Laboratory data

formula, source, formation enthalpy [kcal/mol]
"Mg(OH)2 (amorphous, amorphous precipitate, 298 K)", experimental, -220
CdBr2 (298 K), experimental, -75.35
"CaSO4 (β, soluble)", experimental, -339.58
"BeF2 (amorphous, glass, 298 K)", experimental, -244.3
TlF (298 K), experimental, -74
RbBr(NH3)3, experimental, -150
KClO4 (298 K), experimental, -103.2
ICl3 (298 K), experimental, -21.34
K2O (298 K), experimental, -91
Mo2C (hexagonal densely packed), experimental, -11
"Mg2SiO4 (forsterite, 298 K)", experimental, -512.9
"TiO2 (P42/mnm, rutile, 298 K)", experimental, -226